Laboratory data

composition & method & melting point [K] \\
\hline
InI3 (monoclinic) & experiment & 480.15 \\